MnF2 (body-centred tetragonal Mn lattice) was studied experimentally, and its Curie-Weiss temperature equals -82 K.